Li4GeS4 (orthorhombic) by measurement -> melting point 858 °C